Laboratory data

By experiment, one obtains for AgBr (298.15 K) a standard entropy of 107 J/(mol K). By experiment, one obtains for NbOCl3 (298 K) a standard entropy of 142 J/(mol K).